## LaMn4.8Ni6.2 (Ce(Mn0.55Ni0.45)11 type, approximate composition, Mn-poor limit)
Lab-measured results
unit cell: a = 8.356 Å, c = 4.918 Å

## FeS (P4/nmm, mackinawite, Fe-rich Fe1+xS, x = 0.01-0.08)
Lab-measured results
unit cell: a = 3.676 Å, c = 5.032 Å

## Rb3Cu8Se6
Lab-measured results
unit cell: a = 18.458 Å, b = 4.01 Å, c = 10.212 Å

## Co9S8 (Fm-3m, cubic, Co-poor limit)
Lab-measured results
unit cell: a = 9.926 Å